Experiments find that Ba0.85Pb0.15TiO3 has a ferroelectric Curie temperature of 180 °C.

Experiments find that K0.5Bi0.5TiO3 (ceramic, relaxor, permittivity maximum at 10 kHz) has a ferroelectric Curie temperature of 368 °C.

Experiment gives Bi4Ti2.975W0.025O12.025 (with 0.2 wt% Cr2O3 added) a ferroelectric Curie temperature of 658 °C.

Experiment gives Ba0.95Ce0.05Ti0.9875O3 (ceramic, conventionally sintered, Pechini-derived powder) a ferroelectric Curie temperature of 25 °C.